Experimental results

By experiment, one obtains for Yb3Co4Ge13 (Y3Co4Ge13 type) a unit cell of a = 8.72 Å. Measurements on Pu3Ga (P4/mmm, α (low temperature), partially ordered SrPb3 type) yield a unit cell of a = 4.47 Å, c = 4.53 Å. By experiment, one obtains for GdFe2Ge2 (I4/mmm, powder, ThCr2Si2 type) a unit cell of c = 10.48 Å. Measurements on CuHo3SiSe7 (hexagonal) yield a unit cell of a = 10.23 Å, c = 5.96 Å. By experiment, one obtains for CuGaSnS4 (film, sphalerite cell, spray-pyrolysed) a unit cell of a = 5.35 Å. By experiment, one obtains for Fe2VGa (Fm-3m, L2_1) a unit cell of a = 5.78 Å. Measurements on Ag2Sr6FeSn4S16 (cubic) yield a unit cell of a = 14.28 Å. Measurements on Ca2Fe3(AsO4)3O2(H2O)3 (arseniosiderite) yield a unit cell of a = 17.76 Å, b = 19.53 Å, c = 11.3 Å. Measurements on Fe0.7Al1.3GeO5 (mullite type) yield a unit cell of a = 7.72 Å, b = 7.9 Å, c = 2.96 Å. By experiment, one obtains for ThC0.8H0.4 (hexagonal) a unit cell of a = 3.8 Å, c = 6.24 Å. Measurements on Cs2CdGe3S8 (orthorhombic) yield a unit cell of a = 7.42 Å, b = 12.51 Å, c = 17.08 Å. By experiment, one obtains for Lu2Ti2O7 (Fd-3m) a unit cell of a = 10.03 Å.